Researchers measured LiNbO3 (at 632.8 nm, r333, clamped) and found that its Pockels coefficient is 28.8 pm/V. When GaAs (at 1150 nm, largest component) is measured, the Pockels coefficient is 1.43 pm/V. Researchers measured LiNbO3 (at 633 nm, r222 (r22), clamped, absolute value, congruent doped with 0.5 mol% In, 298 K) and found that its Pockels coefficient is 4.5 pm/V. Researchers measured LiNbO3 (at 630 nm, r22, unclamped, 298 K) and found that its Pockels coefficient is 6.7 pm/V.